Values from experiment

CaF2 (fluorite, 298 K) was studied experimentally, and its thermal conductivity equals 9.16 W/(m K).
As measured, BN (hexagonal, 5-layer flake, not bulk, in the basal plane) is found to have a thermal conductivity of 250 W/(m K).
Na (173 K) was studied experimentally, and its thermal conductivity equals 155 W/(m K).
As measured, La1.4Gd0.6Zr2O7 (Fd-3m, pyrochlore, 1073 K) is found to have a thermal conductivity of 0.9 W/(m K).
Ti (P63/mmc, polycrystal, alpha (hcp), commercial purity, 873 K) was studied experimentally, and its thermal conductivity equals 16 W/(m K).
As measured, Ta (Im-3m, bcc, 300 K) is found to have a thermal conductivity of 57.5 W/(m K).
Sb (from fitted correlation, 298 K) was studied experimentally, and its thermal conductivity equals 25.12 W/(m K).
LiYF4 (I41/a, scheelite, undoped, along c) was studied experimentally, and its thermal conductivity equals 7.2 W/(m K).